Laboratory data

Experiments find that Ge (maximum, for Zn, 1043 K) has a solid solubility of 2.5e+18 per cm³.

Experiment gives Ge (for P) a solid solubility of 2e+20 per cm³.

Experiments find that Si (maximum, approximate, for B) has a solid solubility of 5e+20 per cm³.

Experiment gives Ge (for In, 1073 K) a solid solubility of 4e+18 per cm³.

Experiment gives Ge (for Ag, 1073 K) a solid solubility of 4e+14 per cm³.

Experiments find that Si (total As, exceeds electrically active concentration; read from graph, for As, 1223 K) has a solid solubility of 1.33e+21 per cm³.

Experiment gives Si (interstitial, for Au, 1323 K) a solid solubility of 1.5e+15 per cm³.

Experiment gives Si (Si doped with 1e20 P per cm3, for Co, 1073 K) a solid solubility of 4.5e+14 per cm³.

Experiments find that SiC (maximum, for Ga) has a solid solubility of 3e+18 per cm³.

Experiments find that Si (equilibrium, for As, 1373 K) has a solid solubility of 2e+21 per cm³.

Experiments find that SiC (P63mc, (0001) face, 6H, carbon face, for Ga, 2498 K) has a solid solubility of 7e+18 per cm³.

Experiments find that InP (plated Cu source, for Cu, 1173 K) has a solid solubility of 4.2e+16 per cm³.

Experiment gives Si (for Ag, 1663 K) a solid solubility of 1.6e+16 per cm³.

Experiments find that SiC (P63mc, 6H, at above 2500 C, for B) has a solid solubility of 2.5e+20 per cm³.

Experiments find that Si (for Pd, 1473 K) has a solid solubility of 4e+15 per cm³.